Yb (α, 298 K) was studied experimentally, and its thermal conductivity equals 38.5 W/(m K).